Reported measurements

By experiment, one obtains for Ni (film, electroplated thin film) a Young's modulus of 210 GPa.